Reported measurements

By experiment, one obtains for Pt (at 4000 nm) a reflectance of 92 %.